[experimental] ErH3 (hcp): unit cell = a = 3.62 Å, c = 6.53 Å
[experimental] ScSb (Fm-3m, rock-salt): unit cell = a = 5.86 Å
[experimental] Fe3O4 (magnetite, as-grown, vacancy concentration 2.6e20 cm-3): unit cell = a = 8.4 Å
[experimental] NiO (Fm-3m, rock salt): unit cell = a = 4.17 Å
[experimental] CaFeO3 (orthorhombic): unit cell = a = 5.35 Å, b = 7.54 Å, c = 5.33 Å
[experimental] Lu2Fe17 (P63/mmc, Th2Ni17 type): unit cell = a = 8.39 Å, c = 8.29 Å
[experimental] CdSe (cF8): unit cell = a = 6.05 Å
[experimental] Sm0.80Eu0.20S: unit cell = a = 5.97 Å